In the laboratory, LiNbO3 (along c) shows a static permittivity of 32. In the laboratory, Ca0.65Sm0.35Ti0.65Al0.35O3 (ceramic, microwave frequency) shows a static permittivity of 41. In the laboratory, Ba(La0.5Ta0.5)O3 (ceramic, microwave frequency) shows a static permittivity of 37. According to lab measurements, CaTiO3 (ceramic, orthorhombic, at microwave frequencies) has a static permittivity of 170. According to lab measurements, Bi4Ti2.98V0.02O12.01 (at 1 kHz) has a static permittivity of 170. In the laboratory, SiC (4H, at 100 kHz to 1 MHz, in the basal plane, 298 K) shows a static permittivity of 9.76. In the laboratory, CaF2 (at 0.1 MHz) shows a static permittivity of 6.76. In the laboratory, KH2PO4 (paraelectric, point group -42m, clamped (constant strain), along c) shows a static permittivity of 21. According to lab measurements, H2O (ice, parallel-oriented crystals, from Curie-Weiss fit to data, in the basal plane, 273 K) has a static permittivity of 91.2. According to lab measurements, Na0.47Bi0.47Ba0.06TiO3 (film, rhombohedral-tetragonal coexistence, at 1 kHz, PLD film on Pt/TiO2/SiO2/Si, 298 K) has a static permittivity of 1000. According to lab measurements, Zn(NH4)2(SO4)2(H2O)6 (along a) has a static permittivity of 7.56. In the laboratory, SiO2 (amorphous, film, vapour deposited) shows a static permittivity of 4. In the laboratory, C (Fd-3m, diamond, type II) shows a static permittivity of 5.7. In the laboratory, Pb2Bi4Ti5O18 (ceramic, co-precipitation, 95% dense, 298 K) shows a static permittivity of 220. According to lab measurements, Pb(Zn0.3183Nb0.6367Ti0.045)O3 (poled crystal, epsilon33, along c, 298 K) has a static permittivity of 5200. In the laboratory, LiNbO3 (clamped, in the basal plane) shows a static permittivity of 43.9. According to lab measurements, Bi0.62Pb0.38Mg0.31Ti0.69O3 (ceramic, perovskite, at 1 kHz, sintered at 1075 °C, 298 K) has a static permittivity of 625. In the laboratory, AgBr (low-frequency) shows a static permittivity of 12.5. In the laboratory, ZnO (P63mc, wurtzite, approximate value) shows a static permittivity of 8.1. According to lab measurements, NH4H2PO4 (deuterated (ND4D2PO4), in the basal plane, 300 K) has a static permittivity of 74. In the laboratory, Al2O3 (ceramic, at TDR (RF) frequencies, 298 K) shows a static permittivity of 9. According to lab measurements, SrLaAlO4 (at 12 GHz, along c, 297 K) has a static permittivity of 19.8. In the laboratory, SrTiO3 shows a static permittivity of 230. According to lab measurements, MgF2 (tetragonal, at 10 kHz, along c, 298 K) has a static permittivity of 4.87. According to lab measurements, Ba4.2(Sm0.9La0.1)9.2Ti18O54 (ceramic, at 3.5 GHz) has a static permittivity of 84. According to lab measurements, SrFe0.5Nb0.5O3 (ceramic, microwave frequency) has a static permittivity of 45. According to lab measurements, ZnO (constant strain (clamped), along c) has a static permittivity of 8.8. According to lab measurements, Si (300 K) has a static permittivity of 11.7. In the laboratory, Al2O3 (sapphire, at 50 Hz to 1 GHz, in the basal plane, 293 K) shows a static permittivity of 9.4. According to lab measurements, Ta2O5 (film, orthorhombic, polycrystalline film annealed at 650 C, small-signal ac) has a static permittivity of 45.6. In the laboratory, BaTiO3 (constant stress (free), along [001]) shows a static permittivity of 130. In the laboratory, K0.5Na0.5NbO3 (ceramic, air-fired) shows a static permittivity of 290.